{"formula": "Er4Th5S16 (monoclinic, B-centred cell)", "source": "measured", "unit cell": "a = 16.04 Å, b = 10.31 Å, c = 13.36 Å"}
{"formula": "Ga2O3 (R-3c, α (corundum type), 297 K)", "source": "measured", "unit cell": "a = 4.979 Å, c = 13.429 Å"}
{"formula": "Ba3CoRu2O9 (powder, orthorhombic 6H perovskite, 2 K)", "source": "measured", "unit cell": "a = 5.746 Å, b = 9.918 Å, c = 14.086 Å"}
{"formula": "Ag2Pb3Si2S8 (cubic, 298 K)", "source": "measured", "unit cell": "a = 13.969 Å"}
{"formula": "CaMnO3 (powder, cubic perovskite, doubled pseudo-cell, 98% of Mn as Mn4+, 298 K)", "source": "measured", "unit cell": "a = 7.438 Å"}
{"formula": "NaNb10O18", "source": "measured", "unit cell": "a = 7.849 Å, b = 9.316 Å, c = 10.281 Å"}
{"formula": "Co2VSn (Heusler)", "source": "measured", "unit cell": "a = 5.96 Å"}
{"formula": "Cs2Mo6Te6 (P63/m)", "source": "measured", "unit cell": "a = 10.08 Å, c = 4.6 Å"}
{"formula": "P4S3 (powder, orthorhombic)", "source": "measured", "unit cell": "c = 13.671 Å"}
{"formula": "MgGa0.4Fe1.6O4 (Fd-3m, polycrystal, spinel, quenched)", "source": "measured", "unit cell": "a = 8.326 Å"}
{"formula": "Hf (hexagonal, 293 K)", "source": "measured", "unit cell": "a = 3.188 Å, c = 5.042 Å"}
{"formula": "TmB66 (Fm-3c, YB66 type, boron-rich sample)", "source": "measured", "unit cell": "a = 23.433 Å"}
{"formula": "AmBi (Fm-3m, NaCl type)", "source": "measured", "unit cell": "a = 6.367 Å"}
{"formula": "AlO(OH) (boehmite)", "source": "measured", "unit cell": "c = 2.85 Å"}
{"formula": "Sr1.95Eu0.05Si5N8 (powder)", "source": "measured", "unit cell": "a = 5.705 Å, b = 6.8 Å, c = 9.317 Å"}
{"formula": "Sm2Co14BH3.6 (P42/mnm, tetragonal, 298 K)", "source": "measured", "unit cell": "a = 8.66 Å, c = 11.85 Å"}
{"formula": "FeNi2S4 (Fd-3m, powder, violarite, inverse spinel, 298 K)", "source": "measured", "unit cell": "a = 9.442 Å"}
{"formula": "K2Se (Fm-3m, antifluorite)", "source": "measured", "unit cell": "a = 7.676 Å"}
{"formula": "NdOF (R-3m, rhombohedral, hexagonal axes)", "source": "measured", "unit cell": "a = 3.953 Å, c = 19.7 Å"}
{"formula": "NiO(OH) (powder, γ, hexagonal axes)", "source": "measured", "unit cell": "a = 2.82 Å, c = 20.65 Å"}
{"formula": "LaOHCO3 (P-62c)", "source": "measured", "unit cell": "a = 4.214 Å, c = 5.041 Å"}
{"formula": "Pb46Bi54S127 (cannizzarite)", "source": "measured", "unit cell": "a = 189.8 Å, b = 4.09 Å, c = 74.06 Å"}
{"formula": "SnBi4Te7 (P-3m1, trigonal)", "source": "measured", "unit cell": "c = 24.06 Å"}
{"formula": "InErSe3 (cubic)", "source": "measured", "unit cell": "a = 11.37 Å"}
{"formula": "HfO2 (tetragonal)", "source": "measured", "unit cell": "a = 5.14 Å, c = 5.25 Å"}
{"formula": "Cr2AlC (H-AlCCr2 type, hP8)", "source": "measured", "unit cell": "a = 2.86 Å, c = 12.82 Å"}
{"formula": "PrRu4P12 (Im-3, filled skutterudite)", "source": "measured", "unit cell": "a = 8.052 Å"}
{"formula": "Tl2Ca2Ba2Cu3O10 (2223, pseudo-tetragonal)", "source": "measured", "unit cell": "a = 5.4 Å"}
{"formula": "Sb2Se3 (Sb2S3 type)", "source": "measured", "unit cell": "a = 11.68 Å, b = 3.98 Å, c = 11.58 Å"}
{"formula": "Ca6Si6O17(OH)2 (xonotlite)", "source": "measured", "unit cell": "a = 17.1 Å, b = 7.34 Å, c = 14.06 Å"}
{"formula": "Cr2F5 (monoclinic, 298 K)", "source": "measured", "unit cell": "a = 7.77 Å"}
{"formula": "U (γ, bcc)", "source": "measured", "unit cell": "a = 3.525 Å"}